Researchers measured MnSb2O6 (metastable, incommensurate) and found that its magnetic order is antiferromagnetic.
Researchers measured Mn1.9Cr0.1Sb (below first-order transition to ferrimagnetic at 309 K) and found that its magnetic order is antiferromagnetic.
When HoCrO3 (perovskite) is measured, the magnetic order is antiferromagnetic.
When GdAlO3 (perovskite) is measured, the magnetic order is antiferromagnetic.